Experimental results

| formula | unit cell, measured |
|---|---|
| KMgH3 (perovskite) | a = 4.03 Å |
| AlO(OH) (boehmite (lepidocrocite type)) | a = 2.87 Å, b = 12.23 Å, c = 3.7 Å |
| RhSi (B31) | a = 5.55 Å |
| Hg (R-3m, A10, hexagonal axes, 227 K) | a = 3.47 Å |
| Ag5Hg8 (cubic) | a = 10.03 Å |
| LiLuF4 (I41/a) | a = 5.13 Å, c = 10.55 Å |
| Cd(NH3)6(ClO4)2 (Fm-3m, K2PtCl6 type (J1_1)) | a = 11.61 Å |
| Mg4Zn7 (B2/m setting, unique axis c, gamma 102.5 deg) | a = 25.96 Å, b = 14.28 Å, c = 5.24 Å |
| Nd5Sb3 (P63/mcm, D8_8) | a = 9.18 Å, c = 6.46 Å |
| Se (β-monoclinic) | a = 12.85 Å, b = 8.07 Å, c = 9.31 Å |
| In (tetragonal, face-centred cell, 298 K) | a = 4.6 Å |
| Na3P (P63/mmc, Na3As type) | a = 4.99 Å, c = 8.81 Å |
| Hf2Si (I4/mcm, CuAl2 type) | a = 6.48 Å, c = 5.21 Å |
| Na6K2(Al6Si6O24)(SO4)(H2O)2 (pitiglianoite, hexagonal supercell) | c = 5.22 Å |
| GaSb (300 K) | a = 6.09 Å |
| KAl(MoO4)2 (P-3m1) | a = 5.54 Å, c = 7.07 Å |